Laboratory data

[lab-measured] Au0.744Cu0.256 (fcc, disordered, 300 K): unit cell = a = 3.984 Å
[lab-measured] Ca3N2 (α, pseudotetragonal, pseudotetragonal cell): unit cell = a = 3.56 Å, c = 4.12 Å
[lab-measured] Ni(OH)1.5Br0.5 (C6 type (CdI2)): unit cell = a = 3.18 Å, c = 5.8 Å
[lab-measured] MgLiSb: unit cell = a = 6.61 Å